Measured properties

[measured] Al2O3 (a-Al2O3, liquid metal, with Ag): work of adhesion = 0.32 J/m²
[measured] Al2O3 (sapphire, liquid metal, Cr-rich phases at interface, corrected to 1500 C, with Ni0.9865Cr0.0135, 1773 K): work of adhesion = 1.2 J/m²
[measured] Be (liquid metal, in argon, with Al, 1033 K): work of adhesion = 0.46 J/m²
[measured] Mo2B5 (liquid metal, with Co): work of adhesion = 3.5 J/m²
[measured] Al2O3 (R-3c, (0001) face, α, liquid metal, high vacuum, with Cu, 1373 K): work of adhesion = 0.65 J/m²